composition	electronic permittivity (measured)
KBr (square of refractive index)	2.4
PbSe (cubic, high-frequency limit)	23
ZnO (P63mc, wurtzite, from Sellmeier fit to measured index, along c, 298 K)	3.7
PbTe (Fm-3m, NaCl type, from magnetoplasma fit, n-type, 4.2 K)	34